Values from experiment

As measured, Pb5(SiO4)(VO4)2 (hexagonal, adiabatic, Hill average of single-crystal stiffnesses, 298 K) is found to have a bulk modulus of 48.4 GPa.
As measured, Ar (solid) is found to have a bulk modulus of 2.7 GPa.
As measured, Na (370.2 K) is found to have a bulk modulus of 5.744 GPa.
As measured, MgAl2O4 (polycrystal, cubic, 293 K) is found to have a bulk modulus of 195 GPa.